Measurements on PdH0.7 yield a density of 10.78 g/cm³.
Measurements on EuMg5 (P63/mmc, X-ray density) yield a density of 2.7 g/cm³.
By experiment, one obtains for Se (red, 298 K) a density of 4.5 g/cm³.
By experiment, one obtains for Mn(PO3)2 (amorphous, melt-quenched glass) a density of 2.92 g/cm³.
Measurements on Ca3Ti2O7 (annealed at 1200 C) yield a density of 3.75 g/cm³.
By experiment, one obtains for BaAl2Si2O8(H2O) (P21, cymrite, calculated from X-ray cell) a density of 3.447 g/cm³.
By experiment, one obtains for PbGa2S4 (orthorhombic, calculated from X-ray cell) a density of 4.915 g/cm³.
By experiment, one obtains for TaBe2 a density of 8.95 g/cm³.
Measurements on Ge (at STP) yield a density of 5.36 g/cm³.
By experiment, one obtains for Cs (293 K) a density of 1.886 g/cm³.
Measurements on BaAl2(CO3)2(OH)4(H2O)3 (P-1, hydrodresserite, calculated from X-ray cell) yield a density of 2.817 g/cm³.
By experiment, one obtains for Sb2O3 (senarmontite) a density of 5.58 g/cm³.